compound	unit cell (lab-measured)
K3Lu(SO4)3 (structure type 3, monoclinic, unique axis c, Bb setting)	a = 10.387 Å, b = 9.122 Å, c = 14.69 Å
TiBr3 (R-3, BiI3 type)	c = 18.698 Å
ZnWO4 (MgWO4 type)	a = 4.68 Å, b = 5.73 Å, c = 4.95 Å
P (black)	a = 3.31 Å, b = 4.37 Å, c = 10.47 Å
ZrH1.92 (ε (fct))	a = 4.97 Å, c = 4.452 Å
BiAl3(PO4)2(OH)6 (waylandite)	a = 7.006 Å
Fe2B (tI12)	a = 5.11 Å
Cu2PbGeS4 (trigonal)	a = 6.125 Å, c = 15.333 Å